Experimental results

Al2O3 (substrate) | experimental | thermal conductivity 30 W/(m K)
Hg (solid, along c, 227.7 K) | experimental | thermal conductivity 33 W/(m K)
As (along c, 300 K) | experimental | thermal conductivity 29 W/(m K)
Ba (Im-3m, bcc) | experimental | thermal conductivity 17 W/(m K)
Fe (approximate value, 298 K) | experimental | thermal conductivity 80.3 W/(m K)
NaCl (halite, 293 K) | experimental | thermal conductivity 6.6 W/(m K)
Al2O3 (in the basal plane, 1273 K) | experimental | thermal conductivity 6.5 W/(m K)
VC (cubic, 293 K) | experimental | thermal conductivity 24.7 W/(m K)
TiB2 (P6/mmm, AlB2 type, 1273 K) | experimental | thermal conductivity 46 W/(m K)
BeO (ceramic, substrate ceramic) | experimental | thermal conductivity 240 W/(m K)
Ag (373 K) | experimental | thermal conductivity 417 W/(m K)
W2B5 (293 K) | experimental | thermal conductivity 32 W/(m K)
TiO2 (polycrystal, listed density 4157 kg/m3, 1200 K) | experimental | thermal conductivity 3.28 W/(m K)
U (670 K) | experimental | thermal conductivity 32.65 W/(m K)
Mo (293 K) | experimental | thermal conductivity 147 W/(m K)
Ag (173 K) | experimental | thermal conductivity 432 W/(m K)